Laboratory data

Si (Fd-3m, diamond structure) was studied experimentally, and its longitudinal speed of sound equals 8433 m/s.
As measured, Cu (polycrystal, fcc) is found to have a longitudinal speed of sound of 4736 m/s.
As measured, SnSe (α) is found to have a longitudinal speed of sound of 2717 m/s.
SiO2 (amorphous, fused quartz, hypersonic, 19.4 GHz) was studied experimentally, and its longitudinal speed of sound equals 5940 m/s.
Cr2AlC (211 MAX phase) was studied experimentally, and its longitudinal speed of sound equals 7550 m/s.
As measured, Ti4AlN3 (413 MAX phase) is found to have a longitudinal speed of sound of 8685 m/s.
As measured, Ni is found to have a longitudinal speed of sound of 6030 m/s.
As measured, Be (hexagonal, in the basal plane) is found to have a longitudinal speed of sound of 12580 m/s.
As measured, Th is found to have a longitudinal speed of sound of 2850 m/s.
As measured, MgAl2O4 (along [110]) is found to have a longitudinal speed of sound of 10200 m/s.
Ni (Fm-3m, fcc, 293 K) was studied experimentally, and its longitudinal speed of sound equals 5810 m/s.
SiC was studied experimentally, and its longitudinal speed of sound equals 13100 m/s.
As measured, Pt (polycrystal) is found to have a longitudinal speed of sound of 4152 m/s.
As measured, SiO2 (amorphous, fused quartz, 298 K) is found to have a longitudinal speed of sound of 5969 m/s.
Li (Im-3m, bcc, 293 K) was studied experimentally, and its longitudinal speed of sound equals 6030 m/s.
As measured, Fe is found to have a longitudinal speed of sound of 5890 m/s.